Experimental results

[lab-measured] C (Fd-3m, diamond, indirect gap, 300 K): temperature slope of the gap = -0.11 meV/K
[lab-measured] SbSI (ferroelectric, below the Curie temperature, absorption): temperature slope of the gap = -2.2 meV/K
[lab-measured] B (R-3m, β-rhombohedral): temperature slope of the gap = -0.2 meV/K
[lab-measured] Ge (diamond): temperature slope of the gap = -0.4 meV/K
[lab-measured] P (polycrystal, black phosphorus, p-type, shift of absorption edge, optical absorption edge): temperature slope of the gap = 0.28 meV/K
[lab-measured] Ge (Fd-3m, diamond, 300 K): temperature slope of the gap = -0.37 meV/K
[lab-measured] InSb (F-43m, zincblende, direct gap, 300 K): temperature slope of the gap = -0.28 meV/K
[lab-measured] GaAs (direct gap): temperature slope of the gap = -0.39 meV/K
[lab-measured] EuS (powder, absorption edge, paramagnetic region well above Curie temperature, diffuse reflection): temperature slope of the gap = -0.17 meV/K
[lab-measured] KIO3 (linear region on one side of the 180 C transition, intrinsic absorption edge): temperature slope of the gap = -1.2 meV/K
[lab-measured] AlAs (approximate value): temperature slope of the gap = -0.4 meV/K
[lab-measured] PbS (rock salt): temperature slope of the gap = 0.5 meV/K
[lab-measured] ZnS (zincblende): temperature slope of the gap = -0.46 meV/K
[lab-measured] Mg2Si: temperature slope of the gap = -0.6 meV/K
[lab-measured] PbTe (rock salt): temperature slope of the gap = 0.4 meV/K
[lab-measured] PbTe (Fm-3m, NaCl type, direct gap): temperature slope of the gap = 0.4 meV/K
[lab-measured] C (diamond, 300 K): temperature slope of the gap = -0.054 meV/K
[lab-measured] CdTlSe2 (α (trigonal)): temperature slope of the gap = -0.41 meV/K
[lab-measured] Cu2O (Pn-3m): temperature slope of the gap = -0.2 meV/K
[lab-measured] CuInS2 (approximate): temperature slope of the gap = -0.2 meV/K
[lab-measured] PbSe (300 K): temperature slope of the gap = 0.4 meV/K
[lab-measured] Ge (indirect): temperature slope of the gap = -0.37 meV/K
[lab-measured] Sb5O7I (P63/m, 2HC, paraelastic phase of 2MC, above 481 K, optical absorption edge): temperature slope of the gap = -1.4 meV/K
[lab-measured] Mg2Sn (Fm-3m): temperature slope of the gap = -0.35 meV/K